Laboratory data

By experiment, one obtains for MgF2 (P42/mnm, sellaite, rutile type, 291 K) a unit cell of a = 4.621 Å, c = 3.05 Å.

By experiment, one obtains for Re6Te15 (Pcab setting) a unit cell of a = 12.958 Å, b = 13.034 Å, c = 14.24 Å.

Measurements on Ti1.43S2 (24-layer) yield a unit cell of a = 3.42 Å, c = 68.8 Å.

By experiment, one obtains for CoS (P63/mmc, NiAs type) a unit cell of a = 3.363 Å, c = 5.134 Å.

Measurements on EuLa2S4 (I-43d, Th3P4 type) yield a unit cell of a = 8.739 Å.

Measurements on CoBr2 (hexagonal) yield a unit cell of c = 6.132 Å.

Measurements on LaB6 (Pm-3m, film, CaB6 type, prepared from the elements on glass or NaCl, 298 K) yield a unit cell of a = 4.15 Å.

By experiment, one obtains for MnBi (pyrrhotite type) a unit cell of a = 4.31 Å, c = 6.13 Å.

Measurements on Ca4Si2O10H6F2 (bultfonteinite, triclinic, natural mineral) yield a unit cell of a = 10.992 Å, b = 8.183 Å, c = 5.671 Å.

By experiment, one obtains for Fe3C (cementite, orthorhombic) a unit cell of a = 4.52 Å, b = 5.09 Å, c = 6.74 Å.

By experiment, one obtains for YTaO4 (M' (monoclinic)) a unit cell of a = 5.26 Å, b = 5.43 Å, c = 5.08 Å.

By experiment, one obtains for Mg3Si2O5(OH)4 (parachrysotile) a unit cell of a = 5.3 Å, b = 9.24 Å, c = 14.7 Å.